Sm
Bandgap: 0 eV

Sm₂Mn₃Sb₄S₁₂
Bandgap: 1.5 eV